Values from experiment

compound, source, unit cell
"NaUF6 (Fm-3m, β, face-centered cubic, NaSbF6 type)", lab-measured, a = 8.608 Å
"Tl2PbFe(NO2)6 (J2_1 or related type, cubic)", lab-measured, a = 10.41 Å
ErBa2Cu3O7 (oxygen content 7-δ), lab-measured, c = 11.673 Å
"K7Al7Si7O28(H2O)4 (powder, zeolite J, tetragonal, hydrated, cell dimensions uncertain)", lab-measured, "a = 9.45 Å, c = 9.92 Å"
"Fe (Im-3m, δ (bcc), high-temperature phase)", lab-measured, a = 2.93 Å
"Ti0.988C0.012 (P63/mmc, α, 298 K)", lab-measured, a = 2.954 Å
"B4C (R-3m, powder, 293 K)", lab-measured, c = 12.048 Å
Tl0.5Pb0.5Sr2Ca2Cu3O9 (tetragonal), lab-measured, "a = 3.821 Å, c = 15.294 Å"
MgV3O8 (orthorhombic), lab-measured, "a = 14.28 Å, b = 8.4 Å, c = 9.86 Å"
KMgCl3(H2O)6 (carnallite), lab-measured, "a = 9.56 Å, b = 16.05 Å, c = 22.57 Å"
BaTi5O11 (monoclinic), lab-measured, "a = 7.67 Å, b = 14.02 Å, c = 7.52 Å"
BaCd11 (body-centred tetragonal), lab-measured, "a = 12.02 Å, c = 7.74 Å"
(XeF5)2PdF6, lab-measured, "a = 9.346 Å, b = 12.786 Å, c = 9.397 Å"
Ag5Cd8 (γ-brass type), lab-measured, a = 10.002 Å
"TiN (cubic, reference value a0)", lab-measured, a = 4.246 Å
"Zn0.5Ge0.5CuMnO4 (Fd-3m, spinel)", lab-measured, a = 8.308 Å
"OsSi2 (OsSi2 type, 298 K)", lab-measured, "a = 10.15 Å, b = 8.117 Å, c = 8.223 Å"
"BaFBr (P4/nmm, PbFCl type)", lab-measured, "a = 4.508 Å, c = 7.441 Å"
Nd3CrS6 (orthorhombic), lab-measured, "a = 13.46 Å, b = 16.74 Å, c = 4.16 Å"
"BN (F-43m, film, zincblende, polycrystalline part of laser-assisted plasma CVD film)", lab-measured, a = 3.62 Å
LiNiO2 (layered), lab-measured, "a = 2.885 Å, c = 14.2 Å"
Sr(Mg0.5Te0.5)O3 ((NH4)3FeF6 type), lab-measured, a = 7.94 Å
Cs4Ge4Se10 (monoclinic), lab-measured, "a = 16.348 Å, b = 16.49 Å, c = 9.771 Å"
C60I1.6 (body-centred orthorhombic), lab-measured, "a = 17.33 Å, b = 9.99 Å, c = 9.97 Å"
"Ca2Ce3(GeO4)3Cl (P63/m, apatite)", lab-measured, "a = 9.467 Å, c = 6.999 Å"
CsPO2F2 (BaSO4 type), lab-measured, "a = 8.43 Å, b = 6.79 Å, c = 8.06 Å"
LaH3 (BiF3 type (D03)), lab-measured, a = 5.6 Å
"SiF4 (I-43m, 128 K)", lab-measured, a = 5.41 Å
"La2SrCu2O6.2 (Sr3Ti2O7 type, tetragonal, annealed in O2)", lab-measured, "a = 3.865 Å, c = 20.065 Å"
KFe3(PO2(OH)2)6(PO3OH)2(H2O)4 (haigerachite), lab-measured, "a = 16.95 Å, b = 9.59 Å, c = 17.57 Å"
KAg(PO3)2, lab-measured, "a = 7.49 Å, b = 13.175 Å, c = 6.037 Å"
"BaAl2Si2O8 (paracelsian (II), orthorhombic cell, preliminary)", lab-measured, "a = 18.2 Å, b = 9.6 Å, c = 8.6 Å"